Reported measurements

When SiO2 (amorphous, 773 K) is measured, the thermal conductivity is 2.1 W/(m K).

Researchers measured C (Fd-3m, film, diamond, CVD, 298 K) and found that its thermal conductivity is 2100 W/(m K).

When Zn (P63/mmc, hcp, 291 K) is measured, the thermal conductivity is 113 W/(m K).

When TaB2 is measured, the thermal conductivity is 13.8 W/(m K).